| composition | volume thermal expansion coefficient [10⁻⁶/K], measured |
|---|---|
| Cu (283 K) | 48.9 |
| CsF (mean over range, 303 to 348 K) | 95 |
| BaO (Fm-3m, rock salt, 298 K) | 38.4 |
| KClO3 (P21/m, monoclinic, 195 to 294 K) | 220 |
| Na0.59K0.41AlSiO4 (nepheline, 300 K) | 58.5 |
| Mg2SiO4 (Fd-3m, spinel) | 19 |
| KIO3 (mean over range, 195 to 288 K) | 95 |
| Mg3Al2Si3O12 (pyrope, 298 K) | 19 |
| Mg2SiO4 (Pnma, forsterite) | 33.8 |
| ZnS (F-43m, sphalerite, 300 K) | 17.8 |
| LiF (powder, equation-of-state fit) | 105 |
| Si (298 K) | 7.5 |